As measured, SnTe is found to have a transverse speed of sound of 1838 m/s. As measured, PbMoO4 (tetragonal, pure mode direction, -16 deg from [100], polarized in (001) plane; from elastic constants, in the basal plane) is found to have a transverse speed of sound of 2460 m/s. UO2 was studied experimentally, and its transverse speed of sound equals 2841.8 m/s. As measured, BN (F-43m, zinc blende, orientational average) is found to have a transverse speed of sound of 11200 m/s. As measured, Be (P63/mmc, α (Mg type, hcp)) is found to have a transverse speed of sound of 8330 m/s. As measured, TiSe2 (P-3m1, trigonal, T2 branch, hexagonal reciprocal-space direction, along [110]) is found to have a transverse speed of sound of 2820 m/s. As measured, Bi0.96Pb0.04CuSe0.925Te0.075O (polycrystal, sample density 8.52 g/cm3, 300 K) is found to have a transverse speed of sound of 1950 m/s. As measured, Sn (from measured elastic properties) is found to have a transverse speed of sound of 1670 m/s. Sm0.91Y0.09S (Fm-3m, polycrystal, NaCl type) was studied experimentally, and its transverse speed of sound equals 2573 m/s. As measured, LiNbO3 (shear horizontal, 36° YX cut, along a) is found to have a transverse speed of sound of 4800 m/s. LiNbO3 (fast shear mode, along a) was studied experimentally, and its transverse speed of sound equals 4759.8 m/s. As measured, Cu (polycrystal, unstressed, polarised parallel to later stress axis) is found to have a transverse speed of sound of 2243 m/s.